Measured properties

compound, source, unit cell
MoO2.8 (tetragonal), measured, "a = 45.99 Å, c = 3.937 Å"
"Ti6C5 (film, ordered hexagonal)", measured, "a = 5.29 Å, c = 9.96 Å"
"Cr0.82Si0.18 (Pm-3n, A15, beta-Cr3Si phase with 18 at.% Si)", measured, a = 4.576 Å
I (A11), measured, "a = 7.268 Å, b = 4.797 Å, c = 9.797 Å"
"Mn2Mo3O8 (P63mc, Zn2Mo3O8 type, hexagonal)", measured, c = 10.264 Å
YBa2Cu2.91Fe0.09O6.92 (tetragonal 1-2-3), measured, "a = 3.86 Å, c = 11.683 Å"
CdSe (hP4), measured, a = 4.31 Å
"Pd5Bi3 (P63/mmc, β (high-temperature), Ni2In type)", measured, "a = 4.51 Å, c = 5.82 Å"
AgCrO2 (R-3m), measured, "a = 2.984 Å, c = 18.511 Å"
(S5N5)(AlCl4) (orthorhombic), measured, "a = 9.412 Å, b = 13.647 Å, c = 20.761 Å"
"Zn2Ti0.1Sn0.9O4 (Fd-3m, spinel)", measured, a = 8.645 Å
K2PbCu(NO2)6 (J2_1 or related), measured, a = 10.6 Å
WS2 (2H), measured, "a = 3.15 Å, c = 12.27 Å"
Al(OH)3 (bayerite), measured, "a = 5.06 Å, b = 8.67 Å, c = 4.71 Å"
Rb3CrF6 (cubic high-temperature form), measured, a = 9.03 Å
"SiC2N4 (Pn-3m, cubic)", measured, a = 6.18 Å
"TmFe10Mo2 (I4/mmm, ThMn12 type)", measured, "a = 8.513 Å, c = 4.781 Å"
LiTaSe2, measured, a = 3.477 Å
AuAl2 (cubic), measured, a = 6.012 Å
"Rb0.27WO3 (P63/mcm, hexagonal tungsten bronze)", measured, "a = 7.394 Å, c = 7.516 Å"
"Ni13P3Sn8 (powder, T4, triclinic Ni13P3Sn8 type)", measured, b = 21.512 Å
"KSn2Li3Si12O30 (P6/mcc, brannockite)", measured, "a = 10.01 Å, c = 14.25 Å"
"CuLaS2 (monoclinic, unique axis c)", measured, b = 6.938 Å
"Mn3GaN0.5 (perovskite, 293 K)", measured, a = 3.864 Å